Experiment gives Mg (P63/mmc, hcp, 298 K) an elastic constant C11 of 58.5 GPa.
Experiment gives Al2O3 an elastic constant C11 of 496.9 GPa.